composition & method & hole mobility [cm²/(V s)] \\
\hline
Ge (high-purity, undoped) & experiment & 1900 \\
Bi2Te3 (2e+19 carriers per cm³, p-type, undoped, grown from melt with 59.77 mol% Te, 298 K) & experiment & 213 \\
CuGaO2 (film, 1.7e+18 carriers per cm³, 298 K) & experiment & 0.23 \\
GaAs (listed as light-hole mobility, 298 K) & experiment & 400 \\
GaAs (film, 6.5e+16 carriers per cm³, p-type, Mn-doped, MBE layer, Hall, 300 K) & experiment & 320 \\
ZnS (film, p-type, highest reported) & experiment & 86 \\
Te (approximate, Hall, 300 K) & experiment & 600 \\
PbS (intrinsic, 298 K) & experiment & 500 \\
Al0.74Ga0.26Sb (p-type, 1e17 to 1e18 cm-3, 300 K) & experiment & 264 \\
Se (P3121, gray, 298 K) & experiment & 5 \\
CuInTe2 (I-42d, 1e+17 carriers per cm³, chalcopyrite, p-type, as-grown with slight In excess, Hall, 300 K) & experiment & 36 \\
Ne (solid, drift, 25 K) & experiment & 0.011 \\
ZnSe (4e+09 carriers per cm³, p-type, P-doped) & experiment & 24 \\
C (Fd-3m, diamond, boron-doped, maximum value, approximate, 298 K) & experiment & 2000 \\
ZnTe (film, p-type, close-spaced epitaxial film on GaAs(100), 520 ohm cm) & experiment & 90 \\
AlSb (listed as (light) hole mobility, 298 K) & experiment & 550 \\